{"formula": "Tb (heat of sublimation at 298 K, 298 K)", "source": "measured", "cohesive energy [kJ/mol]": 388.7}
{"formula": "Be (atomisation enthalpy)", "source": "measured", "cohesive energy [kJ/mol]": 324}